{"formula": "Al (Debye fit where cv is half the Dulong-Petit value, calorimetric)", "source": "experimental", "Debye temperature [K]": 394}
{"formula": "Rh (mostly from low-temperature calorimetry)", "source": "experimental", "Debye temperature [K]": 480}
{"formula": "Np (calorimetric, 298 K)", "source": "experimental", "Debye temperature [K]": 163}
{"formula": "Sb2Te3", "source": "experimental", "Debye temperature [K]": 179}
{"formula": "RbI (Fm-3m, NaCl structure, from Debye-Waller factors, diffraction, 298 K)", "source": "experimental", "Debye temperature [K]": 95}
{"formula": "MoC0.64 (η, hexagonal, calorimetric)", "source": "experimental", "Debye temperature [K]": 536}
{"formula": "Au (from the -2 moment of the phonon spectrum (Debye-Waller type))", "source": "experimental", "Debye temperature [K]": 164}
{"formula": "CeCoIn5", "source": "experimental", "Debye temperature [K]": 161}